(NH4)2Zn(SO4)2(H2O)6 (at 589 nm, greatest principal value) was studied experimentally, and its refractive index equals 1.4994.

As measured, MnSO4(H2O)1 (at 589 nm, szmikite, greatest principal value) is found to have a refractive index of 1.632.

YAlO3 (Nd-doped, along b) was studied experimentally, and its refractive index equals 1.923.

As measured, LiYF4 (I41/a, at 1060 nm, scheelite, Nd-doped, along c) is found to have a refractive index of 1.4704.

As measured, BaNa2Al4Si4O16 (at 589 nm, banalsite, natural mineral, near-ideal composition, least principal value) is found to have a refractive index of 1.5695.

As measured, MgHPO4(H2O)3 is found to have a refractive index of 1.5196.

NaBSi2O6(H2O) (P21, at 589 nm, searlesite, least principal value) was studied experimentally, and its refractive index equals 1.516.

BaSnO3 (at 1000 nm, melt-grown) was studied experimentally, and its refractive index equals 1.94.

LiInS2 (at 425 nm, as-grown, greatest principal value) was studied experimentally, and its refractive index equals 2.4208.

(CaO)3(Al2O3)(CaSO4)(H2O)12 (at 589 nm, in the basal plane) was studied experimentally, and its refractive index equals 1.504.

Bi12SiO20 was studied experimentally, and its refractive index equals 2.5.

As measured, RbIn(SO4)2(H2O)12 (at 589 nm) is found to have a refractive index of 1.4638.

As measured, BiVO4 (Pbcn, at 589 nm, pucherite, greatest principal value) is found to have a refractive index of 2.51.

As measured, NaNH4SeO4(H2O)2 (at 632.8 nm, phase I, orthorhombic, along c, 296 K) is found to have a refractive index of 1.4745.

As measured, Al6(BO3)5F3 (P63/m, at 589 nm, jeremejevite, in the basal plane) is found to have a refractive index of 1.647.

As measured, InSb (at 413.3 nm) is found to have a refractive index of 3.366.

As measured, KH2PO4 (at 2000 nm, absolute index, along c, 298 K) is found to have a refractive index of 1.4503.

As measured, NaBePO4 (at 589 nm, beryllonite, middle principal value) is found to have a refractive index of 1.558.

NaCl (Fm-3m, at 656.304 nm, rock salt, in air) was studied experimentally, and its refractive index equals 1.5407.

CdS (at 1400 nm, hexagonal, along c) was studied experimentally, and its refractive index equals 2.314.

Gd(BrO3)3(H2O)9 (at 486 nm, hexagonal, along c) was studied experimentally, and its refractive index equals 1.56.

Si (amorphous, film, at 1550 nm) was studied experimentally, and its refractive index equals 3.6.

MgF2 (film, antireflection layer) was studied experimentally, and its refractive index equals 1.39.

Al2PO4(OH)3 (at 589 nm, augelite, birefringent) was studied experimentally, and its refractive index equals 1.58.